## CsCuCl3
Measured results
Néel temperature: 10 K

## YBa2Cu3O6 (approximate, Cu(2) plane sites)
Measured results
Néel temperature: 400 K

## Fe2O3 (α, rhombohedral, canted sublattices)
Measured results
Néel temperature: 953 K

## MnAu2 (helimagnetic order, metamagnetic in strong fields)
Measured results
Néel temperature: 365 K

## Nd
Measured results
Néel temperature: 19 K

## NdB6 (Pm-3m, A-type collinear antiferromagnetic order)
Measured results
Néel temperature: 8 K

## Tb (helical to paramagnetic)
Measured results
Néel temperature: 230 K

## CuBrSr2Nb3O10 (P4/mmm, helical order)
Measured results
Néel temperature: 7.5 K

## Eu (commensurate order)
Measured results
Néel temperature: 90 K

## CeRuSn2.85 (Pm-3n, polycrystal, Pr3Rh4Sn13 type, nominal composition, very weak extra X-ray reflections)
Measured results
Néel temperature: 4 K

## UCo2Si2 (I4/mmm, ThCr2Si2 type)
Measured results
Néel temperature: 85 K

## Cu3(CO3)2(OH)2 (azurite)
Measured results
Néel temperature: 1.9 K

## K2Mn0.88Fe0.12F4
Measured results
Néel temperature: 44 K

## FeGe2 (I4/mcm, CuAl2 type, approximate)
Measured results
Néel temperature: 270 K

## LiCrO2 (powder)
Measured results
Néel temperature: 62 K

## MnO (NaCl structure)
Measured results
Néel temperature: 118 K